In the laboratory, Pu (monoclinic) shows a Poisson's ratio of 0.15.
According to lab measurements, Cu50Ti50 (amorphous, 293 K) has a Poisson's ratio of 0.36.
According to lab measurements, (ZrO2)0.97(Y2O3)0.03 (ceramic, 298 K) has a Poisson's ratio of 0.31.
In the laboratory, Au (form not known) shows a Poisson's ratio of 0.42.